Reported measurements

Task: give the experimental result for Al0.21Ga0.79As (film, acceptor, Si on As site, for Si).
Answer: defect level above the valence band 53 meV